Reported measurements

Q: What linear thermal expansion coefficient has been measured for SiC (ceramic, engineering ceramic, approximate)?
A: 4.3 10⁻⁶/K.

Q: What linear thermal expansion coefficient has been measured for Pt (96.2 K)?
A: 6.66 10⁻⁶/K.

Q: What linear thermal expansion coefficient has been measured for MoSi2 (298 to 1273 K)?
A: 8.51 10⁻⁶/K.

Task: give the experimental result for W (α).
Answer: linear thermal expansion coefficient 4.6 10⁻⁶/K

Task: give the experimental result for Ni (573 to 873 K).
Answer: linear thermal expansion coefficient 16.5 10⁻⁶/K

Q: What linear thermal expansion coefficient has been measured for Pb (milled)?
A: 29.3 10⁻⁶/K.

Q: What linear thermal expansion coefficient has been measured for InSb (F-43m, zincblende)?
A: 5.5 10⁻⁶/K.

Q: What linear thermal expansion coefficient has been measured for SiC (hexagonal, whisker)?
A: 4 10⁻⁶/K.

Task: give the experimental result for Ca0.15Fe0.85SiO3 (pyroxene, along c, 297 to 773 K).
Answer: linear thermal expansion coefficient 15.2 10⁻⁶/K

Task: give the experimental result for La2Mg3(NO3)12(H2O)24 (trigonal, along c, 200 K).
Answer: linear thermal expansion coefficient 72.2 10⁻⁶/K

Q: What linear thermal expansion coefficient has been measured for ZrO2 (monoclinic, 473 to 1353 K)?
A: 8 10⁻⁶/K.

Q: What linear thermal expansion coefficient has been measured for LaGaO3?
A: 10.3 10⁻⁶/K.